Values from experiment

When InAs (at 1240 nm) is measured, the refractive index is 3.548.
When Tl (film, at 640 nm) is measured, the refractive index is 0.9717.
Researchers measured PbCO3 (Pnma, at 589 nm, cerussite, greatest principal value) and found that its refractive index is 2.0786.
When Ca2Fe2Si5O14(OH) (P-1, at 589 nm, babingtonite, greatest principal value) is measured, the refractive index is 1.753.